{"formula": "Ag2MnSnS4 (monoclinic)", "source": "experimental", "unit cell": "b = 6.991 Å"}